{"formula": "W ((111) face, 695 K)", "source": "experimental", "work function [eV]": 4.404}
{"formula": "SrO (effective thermionic work function at T, 1050 K)", "source": "experimental", "work function [eV]": 2.12}